Experimental results

TmAl2 (cubic, low temperature) was studied experimentally, and its saturation moment per atom equals 1.6 μB.

As measured, EuFe4Sb12 (Im-3, filled skutterudite, at 6 T, 2 K) is found to have a saturation moment per atom of 0.251 μB.

As measured, Ho0.5Pr0.5Al2 (4.2 K) is found to have a saturation moment per atom of 1.13 μB.

Ni0.75Mn0.25 (atomically ordered) was studied experimentally, and its saturation moment per atom equals 1.02 μB.

As measured, La0.60Ba0.40Fe0.04Mn0.96O3 (perovskite, maximum field 2 T, 10 K) is found to have a saturation moment per atom of 0.638 μB.

UNi2 (P63/mmc, hexagonal Laves) was studied experimentally, and its saturation moment per atom equals 0.0433 μB.

As measured, Mn4N (Pm-3m, ferromagnetic component, 4.2 K) is found to have a saturation moment per atom of 0.234 μB.

As measured, MnFe0.5Cr1.5O4 (spinel) is found to have a saturation moment per atom of 0.11 μB.

As measured, NdOs4Sb12 (Im-3, filled skutterudite, saturated above 2 T, 0.4 K) is found to have a saturation moment per atom of 0.102 μB.

As measured, Ni2MnGa (martensite, approximate, read from composition map) is found to have a saturation moment per atom of 1 μB.

GdNi2 (4.2 K) was studied experimentally, and its saturation moment per atom equals 2.38 μB.

Ba3Co2Fe24O41 (Z-type hexaferrite) was studied experimentally, and its saturation moment per atom equals 0.446 μB.

Eu3Fe5O12 (Ia-3d, garnet) was studied experimentally, and its saturation moment per atom equals 0.125 μB.

YCo3 (crystalline compound, 4.2 K) was studied experimentally, and its saturation moment per atom equals 0.38 μB.

Gd (α, ferromagnetic moment near 0 K, easy axis, along 30° to c, 0 K) was studied experimentally, and its saturation moment per atom equals 7.63 μB.

Co (bulk) was studied experimentally, and its saturation moment per atom equals 1.7 μB.

Co2FeAl (Heusler) was studied experimentally, and its saturation moment per atom equals 1.3 μB.

As measured, Fe0.98Rh0.02 (α, 4.2 K) is found to have a saturation moment per atom of 2.25 μB.

CuFe2O4 (ferrite) was studied experimentally, and its saturation moment per atom equals 0.186 μB.

As measured, LaKMn0.8Fe0.2MoO6 (P222, polycrystal, orthorhombic double perovskite, spontaneous magnetization, possibly spin canted, 10 K) is found to have a saturation moment per atom of 0.13 μB.

Y2Fe14B was studied experimentally, and its saturation moment per atom equals 1.74 μB.

As measured, NiFe0.5In1.5O4 (slowly cooled from 1400 C) is found to have a saturation moment per atom of 0.086 μB.

LaCo5 (P6/mmm, CaCu5 type) was studied experimentally, and its saturation moment per atom equals 1.18 μB.

Ba3Cu2Fe24O41 (Z-type hexaferrite, 0 K) was studied experimentally, and its saturation moment per atom equals 0.389 μB.